composition, source, pressure derivative of the bulk modulus
"Fe3C (Pnma, powder, cementite, ferromagnetic, 300 K)", lab-measured, 4.5
"Mg0.058Fe0.942O (Fm-3m, B1, isothermal, third-order Birch-Murnaghan fit with prior 3.8 ± 0.3, 300 K)", lab-measured, 3.79
CsBr (298 K), lab-measured, 5.1
"NaCl (Fm-3m, NaCl structure, Murnaghan fit to 45 kbar)", lab-measured, 4.92
NaCl (302 K), lab-measured, 4.92
Si (298 K), lab-measured, 4.2
LiCoO2, lab-measured, 4.13
"Fe3C (cementite, paramagnetic state, from equation-of-state fit)", lab-measured, 4.8
GaP, lab-measured, 4.7
"Os (P63/mmc, hcp)", lab-measured, 4.5
"FeS (Pnma, MnP type, high-pressure phase, extrapolated to zero pressure, 298 K)", lab-measured, 5
"MnS (powder, alabandite)", lab-measured, 4.2